Measured properties

Measurements on TeO2 (vs 125I/Cu source, for Te, 80 K) yield an isomer shift of 0.72 mm/s.